Reported measurements

## TiO2 (ceramic, 673 K)
Measured results
thermal conductivity: 3.8 W/(m K)

## Zr (300 K)
Measured results
thermal conductivity: 22.7 W/(m K)